Experimental results

According to lab measurements, Ba2Sr2Sm2Ti6Ta4O29 (ceramic, at microwave (GHz) frequency) has a static permittivity of 114.
According to lab measurements, Al2O3 (at 1 MHz, 293 K) has a static permittivity of 9.
According to lab measurements, Bi0.5Na0.5TiO3 (film, perovskite, at 100 kHz, sol-gel polycrystalline film) has a static permittivity of 504.3.
In the laboratory, Pb0.88La0.12Zr0.4Ti0.6O3 (ceramic) shows a static permittivity of 1300.
According to lab measurements, HfO2 (film, monoclinic, approximate) has a static permittivity of 19.
According to lab measurements, SrF2 (Fm-3m, fluorite, 200 K) has a static permittivity of 6.3.
In the laboratory, Al2O3 (film, anodic oxide layer on aluminium, approximate value) shows a static permittivity of 8.
In the laboratory, SrSO4 (celestine, along a) shows a static permittivity of 8.3.
In the laboratory, Ca2EuTaO6 (ceramic, microwave frequency) shows a static permittivity of 27.
According to lab measurements, LaAlO3 (K11, at 96 GHz, in the basal plane) has a static permittivity of 24.
According to lab measurements, Sr0.5Ba0.5Nb2O6 (P4bm, tetragonal tungsten bronze, along c) has a static permittivity of 450.
In the laboratory, LiNbO3 (unclamped, congruent, doped 2 mol% ZrO2, in the basal plane, 298 K) shows a static permittivity of 72.